Values from experiment

FeS was studied experimentally, and its melting point equals 1163 °C.
As measured, B3N3H6 is found to have a melting point of -58.2 °C.
As measured, SnAs (Fm-3m, NaCl type) is found to have a melting point of 600 °C.
LiH was studied experimentally, and its melting point equals 691 °C.